Values from experiment

formula	unit cell (measured)
AgFeS2 (I-42d, chalcopyrite, 298 K)	a = 5.66 Å, c = 10.3 Å
Cu3Se2 (Cu3Se2 type, tP10)	a = 6.406 Å, c = 4.279 Å
LiSrAlF6 (P-31c, LiCaAlF6 type)	a = 5.084 Å, c = 10.21 Å
C (primitive cubic, microinclusions in GaAs)	a = 5.55 Å